Measurements on CdTe (with Pt, 300 K) yield a Schottky barrier for electrons of 0.76 eV. Measurements on GaAs ((001) face, contact annealed at 350 C, interface reacted to ternary phase, with Ni) yield a Schottky barrier for electrons of 0.84 eV. By experiment, one obtains for SiC (4H, with Ti) a Schottky barrier for electrons of 0.99 eV. By experiment, one obtains for Si (n-type Si, with ZrSi2) a Schottky barrier for electrons of 0.55 eV. Measurements on SiC (P63mc, 6H, n-type, before annealing, ideality 1.6, with Re) yield a Schottky barrier for electrons of 0.71 eV. By experiment, one obtains for SiC (P63mc, (0001) face, 4H, sputtered at 200 C, with Pt) a Schottky barrier for electrons of 1.39 eV. Measurements on GaAs (n-type, wet etched surface, mean of distribution, with Au, 298 K) yield a Schottky barrier for electrons of 0.86 eV. Measurements on SiC (P63mc, 4H, as-deposited contact, zero-bias apparent barrier, with Ni, 298 K) yield a Schottky barrier for electrons of 1.63 eV. Measurements on InP (n-type; average where reported values spread, with Ni, 300 K) yield a Schottky barrier for electrons of 0.32 eV. Measurements on GaAs (n-type FET channel, I-V fit with barrier replaced by V_B/n, ideality factor 1.216, with Al, 228 K) yield a Schottky barrier for electrons of 0.811 eV. By experiment, one obtains for SiC (6H, n-type, Si face, with Ag, 300 K) a Schottky barrier for electrons of 0.83 eV. Measurements on Si (n-type, Pt silicide formed at interface by annealing, with Pt) yield a Schottky barrier for electrons of 0.85 eV. By experiment, one obtains for Si (n-type, about 0.5 ohm cm, with Ag) a Schottky barrier for electrons of 0.68 eV. Measurements on SiC (F-43m, film, (100) face, 3C, grown on Si, with Pd) yield a Schottky barrier for electrons of 0.92 eV. Measurements on GaAs (film, 1e+16 carriers per cm³, MOCVD-grown GaAs, metal deposited in UHV, with Fe) yield a Schottky barrier for electrons of 0.83 eV. By experiment, one obtains for Si ((001) face, type-A interface, laterally homogeneous, with CoSi2) a Schottky barrier for electrons of 0.7 eV. By experiment, one obtains for SiC (P63mc, (0001) face, 4H, n-type, Si face, with Ti, 300 K) a Schottky barrier for electrons of 0.8 eV. By experiment, one obtains for Si ((111) face, n-type, with Au) a Schottky barrier for electrons of 0.81 eV. Measurements on CdTe (vacuum-cleaved surface, with Au, 298 K) yield a Schottky barrier for electrons of 0.6 eV. By experiment, one obtains for TiO2 (initial value in air, before hydrogen exposure, with Pd) a Schottky barrier for electrons of 0.67 eV. By experiment, one obtains for Si (n-type Si, with Ni2Si) a Schottky barrier for electrons of 0.66 eV. By experiment, one obtains for SiC (P63mc, 6H, n-type, interface layer suspected, with Ag) a Schottky barrier for electrons of 0.699 eV. Measurements on GaAs ((110) face, n-type, AC surface, with Au, 300 K) yield a Schottky barrier for electrons of 0.9 eV. By experiment, one obtains for Si (n-type, with Na, 300 K) a Schottky barrier for electrons of 0.43 eV.